SiC (ceramic, sintered, typical grade, 873 K) was studied experimentally, and its thermal conductivity equals 48 W/(m K).

Cu (polycrystal, oxygen-free copper, 99.95% min, 298 K) was studied experimentally, and its thermal conductivity equals 391 W/(m K).

AgGaS2 (in the basal plane, 293 K) was studied experimentally, and its thermal conductivity equals 1.5 W/(m K).

FeSi2 (thermoelectric material) was studied experimentally, and its thermal conductivity equals 12 W/(m K).

As measured, S (α, 300 K) is found to have a thermal conductivity of 0.27 W/(m K).

As measured, Al2O3 (ceramic, 99.9% purity, 293 K) is found to have a thermal conductivity of 30 W/(m K).

As measured, TiO2 (ceramic, 0% porosity, 373 K) is found to have a thermal conductivity of 6.7 W/(m K).

Th (α, 700 K) was studied experimentally, and its thermal conductivity equals 56 W/(m K).